In the laboratory, NH4H2AsO4 (at 589 nm, along c) shows a refractive index of 1.5232.

According to lab measurements, Y2O3 (film, at 550 nm, substrate 250 C) has a refractive index of 1.87.

In the laboratory, MgF2 (film, at 248 nm) shows a refractive index of 1.43.

In the laboratory, KI (Fm-3m, rocksalt) shows a refractive index of 1.68.

According to lab measurements, KCl (Fm-3m, at 190 nm, sylvite, relative to air, 293 K) has a refractive index of 1.7837.

According to lab measurements, CaF2 (average over directions) has a refractive index of 1.43.

In the laboratory, AlN (film, at 280 nm, on sapphire, dislocation density 4.24e8 cm-2) shows a refractive index of 2.25.

According to lab measurements, SiO2 (at 589 nm, cristobalite (tetragonal), in the basal plane) has a refractive index of 1.487.